Measured properties

Measurements on Ni0.99W0.01 (chemical interdiffusion, for W, 1273 to 1589 K) yield an activation energy of diffusion of 303 kJ/mol.
By experiment, one obtains for V3Si (Pm-3n, A15, tracer diffusion, derived from diffusion couple data, for V) an activation energy of diffusion of 272 kJ/mol.
By experiment, one obtains for Cu (for Hg, 1053 to 1353 K) an activation energy of diffusion of 184.2 kJ/mol.
Measurements on Pr (polycrystal, β, for Ho, 1085 to 1180 K) yield an activation energy of diffusion of 110.1 kJ/mol.